| compound | Schottky barrier for electrons [eV], lab-measured |
|---|---|
| SiC (P63mc, 6H, n-type, approximate value, after sufficient etching, with Au) | 2 |
| GaSb ((110) face, in situ cleaved, n-type, with Au) | 0.67 |
| GaP (n-type; average where reported values spread, with Au, 300 K) | 1.3 |
| NaCl (evaporated Ag on cleaved face, from threshold wavelength only, with Ag) | 4.3 |
| GaN (film, n-type, MOVPE epilayer, with Ti) | 0.68 |
| MoSe2 (8 nm thick flake, with Ni) | 0.28 |
| SiC (P63mc, (0001) face, 4H, n-type, contact annealed at 500 C, with Ti0.58W0.42) | 1.2 |
| ZnS (vacuum-cleaved surface, with Mg, 298 K) | 0.82 |